Researchers measured CrVO4 (phase II) and found that its band gap is 2.6 eV.

When ScN is measured, the band gap is 0.9 eV.

When InAs0.05Sb0.95 (direct, optical absorption edge, 298 K) is measured, the band gap is 0.15 eV.

When Ga0.83In0.17As (film, 300 K) is measured, the band gap is 1.17 eV.

When CaTiO3 (approximate value) is measured, the band gap is 3.5 eV.

When LiInSe2 (light polarised E parallel b, along b, 298 K) is measured, the band gap is 2.86 eV.

When Sr0.97Ba0.03TiO3 (thermal gap extrapolated to 0 K from high-temperature conductivity minima, equilibrium conductivity minima) is measured, the band gap is 3.26 eV.

When CuCl (direct, approximate) is measured, the band gap is 3.5 eV.